Experiment gives Ni45.1Co6.2Mn37.2Sn11.5 (polycrystal, martensite, martensite phase, fitted over 168-196 K, complex magnetic interactions) a Curie-Weiss temperature of 107 K.
Experiment gives GdCu2 a Curie-Weiss temperature of 7 K.
Experiment gives EuMn2Ge2 a Curie-Weiss temperature of 52 K.
Experiments find that Er (polycrystal or average) has a Curie-Weiss temperature of 42.2 K.
Experiments find that UCu2Ge2 (I4/mmm, ThCr2Si2 type) has a Curie-Weiss temperature of 70 K.
Experiments find that DyFe4Al8 (I4/mmm, ThMn12 type) has a Curie-Weiss temperature of -80 K.
Experiment gives La0.7Ca0.3CoO3 (perovskite) a Curie-Weiss temperature of 150 K.
Experiments find that TbP has a Curie-Weiss temperature of 5 K.
Experiment gives TcCl4 a Curie-Weiss temperature of 57 K.
Experiments find that PrNi2 (Fd-3m, C15 (MgCu2 type)) has a Curie-Weiss temperature of -1 K.
Experiment gives KReF6 a Curie-Weiss temperature of -58 K.
Experiment gives LuVO3 a Curie-Weiss temperature of -250 K.